What is the band gap of MgF2? It is about 12.2 eV. AgMg is metallic, so its band gap is 0 eV.